Bandgap
- ytterbium monosulfide: 1.0 eV
- gadolinium sesquisulfide: 2.55 eV